Laboratory data

| compound | reflectance [%], measured |
|---|---|
| Se (at 8000 nm, crystalline) | 29 |
| Ag (film, at 1500 nm, coated plane mirror, directional-hemispherical) | 99.4 |
| ZnO (P63mc, zincite, green light) | 11 |
| TlCu5SbS2 (at 400 nm, rohaite, R1, minimum for polarised light) | 27.9 |